Experimental results

[measured] Nd (α, 297 K): density = 7008 kg/m³
[measured] Nb2O5 (Pna21, orthorhombic): density = 4870 kg/m³
[measured] CaMg(CO3)2 (R-3, dolomite, 300 K): density = 2860 kg/m³
[measured] Ta (1000 K): density = 16370 kg/m³
[measured] Cr (1200 K): density = 6945 kg/m³
[measured] Ti2O3: density = 4468 kg/m³
[measured] Al (polycrystal, commercial sheet): density = 2710 kg/m³
[measured] C (amorphous, 300 K): density = 1950 kg/m³
[measured] Al (representative value): density = 2690 kg/m³
[measured] Gd5Si2Ge2: density = 7205 kg/m³
[measured] SiC (whisker): density = 3213 kg/m³
[measured] Na2HAsO4(H2O)7 (298 K): density = 1880 kg/m³